Measured properties

Researchers measured CuAl (η2) and found that its resistivity is 11.4 μΩ cm.

Researchers measured V (80 K) and found that its resistivity is 2.41 μΩ cm.

Researchers measured UBe13 (300 K) and found that its resistivity is 107 μΩ cm.

Researchers measured Cu (400 K) and found that its resistivity is 2.402 μΩ cm.